Experimental results

By experiment, one obtains for Si (for B) a solid solubility of 6e+20 per cm³.

By experiment, one obtains for Si (electrically active concentration, for P, 1373 to 1423 K) a solid solubility of 4.2e+20 per cm³.